Experimental results

compound	unit cell (measured)
Cd10(AsO4)6Cl2 (apatite)	c = 6.51 Å
Cs	a = 6.17 Å
Ca0.6Sm0.4TiO3 (ceramic, orthorhombic perovskite, 298 K)	a = 5.413 Å, b = 7.674 Å, c = 5.461 Å
Cu20Sn6 (near D8_1-3, approximate composition)	a = 7.32 Å, c = 7.85 Å
MgGa1.2Fe0.8O4 (Fd-3m, polycrystal, spinel, slowly cooled)	a = 8.302 Å
Rh2CoSn (tetragonally distorted L2_1, c/a=1.19, 298 K)	a = 5.8 Å
InOBr (FeOCl type)	a = 4.049 Å, b = 8.649 Å, c = 3.611 Å
KAlSi2O6 (I41/a, leucite)	a = 13.04 Å, c = 13.85 Å